{"formula": "GaP (isoelectronic trap, P site, for N)", "source": "experimental", "defect level below the conduction band [eV]": 0.008}
{"formula": "Ge (electron trap in n-type, reported second donor assignment questioned, for Pt)", "source": "experimental", "defect level below the conduction band [eV]": 0.21}